Measured properties

Experiments find that PtS2 (P-3m1, powder, Cd(OH)2 type, 293 to 523 K) has a volume thermal expansion coefficient of 40 10⁻⁶/K.

Experiment gives KI (75 K) a volume thermal expansion coefficient of 88.4 10⁻⁶/K.

Experiments find that Mg2SiO4 (Fd-3m, spinel) has a volume thermal expansion coefficient of 19 10⁻⁶/K.

Experiments find that MgC2 (tetragonal, 283 to 423 K) has a volume thermal expansion coefficient of 74 10⁻⁶/K.

Experiments find that Mg2SiO4 (forsterite, 300 K) has a volume thermal expansion coefficient of 27.4 10⁻⁶/K.

Experiment gives RbF (Fm-3m, rock salt, 300 K) a volume thermal expansion coefficient of 95 10⁻⁶/K.

Experiments find that ZnAl2O4 (Fd-3m, gahnite, zero-pressure intercept of linear fit to high-pressure data; thermocouple may under-read sample temperature) has a volume thermal expansion coefficient of 31 10⁻⁶/K.

Experiment gives FeO (298 K) a volume thermal expansion coefficient of 37.5 10⁻⁶/K.

Experiment gives Be3Al2Si6O18 (beryl) a volume thermal expansion coefficient of 1.7 10⁻⁶/K.

Experiment gives C (Fd-3m, diamond, 1073 K) a volume thermal expansion coefficient of 8.8 10⁻⁶/K.

Experiment gives Ti (solid at melting point, 1941 K) a volume thermal expansion coefficient of 33.3 10⁻⁶/K.

Experiments find that H2O (ice, solid (ice), 73 K) has a volume thermal expansion coefficient of 1.8 10⁻⁶/K.

Experiments find that InSb has a volume thermal expansion coefficient of 16.5 10⁻⁶/K.

Experiment gives Mg (298 K) a volume thermal expansion coefficient of 78.3 10⁻⁶/K.

Experiments find that Hg2Cl2 (tetragonal, 298 K) has a volume thermal expansion coefficient of 103 10⁻⁶/K.

Experiments find that MgO (Fm-3m, periclase, 300 K) has a volume thermal expansion coefficient of 31.6 10⁻⁶/K.

Experiments find that FeTiO3 (ilmenite, 298 K) has a volume thermal expansion coefficient of 24 10⁻⁶/K.

Experiments find that Pb0.7Bi0.3Ti0.7Fe0.3O3 (tetragonal perovskite, coarse-grained, 298 to 823 K) has a volume thermal expansion coefficient of -23.8 10⁻⁶/K.

Experiments find that Al2SiO4F2 (topaz, 293 K) has a volume thermal expansion coefficient of 14 10⁻⁶/K.

Experiment gives BaB2Si2O8 (powder, maleevite, 303 to 1173 K) a volume thermal expansion coefficient of 26.3 10⁻⁶/K.

Experiment gives HgI2 (yellow, orthorhombic, 403 to 411 K) a volume thermal expansion coefficient of 235 10⁻⁶/K.

Experiment gives BN (cubic, constant value above 1300 K, 1300 K) a volume thermal expansion coefficient of 17.6 10⁻⁶/K.

Experiment gives Fe (373 K) a volume thermal expansion coefficient of 38 10⁻⁶/K.

Experiments find that LiF (195 to 273 K) has a volume thermal expansion coefficient of 92 10⁻⁶/K.

Experiments find that Fe3O4 (magnetite, natural crystal, below Curie temperature) has a volume thermal expansion coefficient of 34.92 10⁻⁶/K.

Experiments find that H2O (hexagonal ice, 250 K) has a volume thermal expansion coefficient of 126.3 10⁻⁶/K.

Experiments find that H2O (ice, 263 K) has a volume thermal expansion coefficient of 156 10⁻⁶/K.

Experiments find that Ta (three times linear coefficient) has a volume thermal expansion coefficient of 20 10⁻⁶/K.

Experiment gives Cu (300 K) a volume thermal expansion coefficient of 49.3 10⁻⁶/K.

Experiments find that RhSb2 (monoclinic, 300 K) has a volume thermal expansion coefficient of 37 10⁻⁶/K.

Experiment gives Mg2Al4Si5O18 (cordierite, unit cell) a volume thermal expansion coefficient of 7 10⁻⁶/K.

Experiment gives Mg3Si4O10(OH)2 (talc, 298 K) a volume thermal expansion coefficient of 29.447 10⁻⁶/K.